Measured properties

## La2O3 (hexagonal)
Experimental results
linear thermal expansion coefficient: 11.9 10⁻⁶/K

## TaC (film)
Experimental results
linear thermal expansion coefficient: 6.61 10⁻⁶/K